Measured properties

As measured, Cu0.5275Pd0.4725 (273 K) is found to have a resistivity of 35 μΩ cm.
Al (293 K) was studied experimentally, and its resistivity equals 2.7 μΩ cm.
Pu (Im-3m, ε, 763 K) was studied experimentally, and its resistivity equals 114 μΩ cm.
As measured, U3Si (273 K) is found to have a resistivity of 58 μΩ cm.
As measured, U0.985Th0.015Be13 (polycrystal, 4.2 K) is found to have a resistivity of 110 μΩ cm.
As measured, Ir (printed as electrical conductivity, 293 K) is found to have a resistivity of 4.9 μΩ cm.
As measured, Fe0.105Ni0.895 (polycrystal, 293 K) is found to have a resistivity of 12 μΩ cm.
MgZn5 (polycrystal, electrical conductivity, deformed sample, 673 K) was studied experimentally, and its resistivity equals 37 μΩ cm.
As measured, Ag (pure, 293 K) is found to have a resistivity of 1.5 μΩ cm.
As measured, Os (293 K) is found to have a resistivity of 8.8 μΩ cm.
As measured, Mg (hcp, 293 K) is found to have a resistivity of 4.5 μΩ cm.
As measured, Fe0.938Si0.062 (grain-oriented, 3.20% Si by weight) is found to have a resistivity of 48 μΩ cm.
As measured, Pt0.899Ir0.101 (composition converted from weight percent) is found to have a resistivity of 25 μΩ cm.
Rb (ideal part, residual resistivity excluded, 273 K) was studied experimentally, and its resistivity equals 12 μΩ cm.
As measured, Cr3B4 (298 K) is found to have a resistivity of 60 μΩ cm.
As measured, Zr67Co33 (amorphous, metallic glass, 300 K) is found to have a resistivity of 180 μΩ cm.